Ag (film, at 2000 nm, thick annealed film) | lab-measured | refractive index 0.48